Laboratory data

By experiment, one obtains for HoNi2B2C a superconducting temperature of 7.5 K.

By experiment, one obtains for SmFeAsO0.75F0.25 (P4/nmm, powder, ZrCuAsSi type) a superconducting temperature of 50 K.

Measurements on BaPb0.73Bi0.27O3 (approximate peak value, broad transition) yield a superconducting temperature of 13 K.

By experiment, one obtains for K1.5Rb1.5C60 (fcc) a superconducting temperature of 22.1 K.

Measurements on Tc yield a superconducting temperature of 8.22 K.

By experiment, one obtains for Ta0.9Nb0.9Hf0.4Zr0.4Ti0.4 (Im-3m, bcc) a superconducting temperature of 7.6 K.

By experiment, one obtains for Rh0.24Sc0.76 (composition approximate) a superconducting temperature of 0.88 K.

By experiment, one obtains for Bi2Sr2Ca7Cu8O20 (film, Bi-2278, zero resistance) a superconducting temperature of 60 K.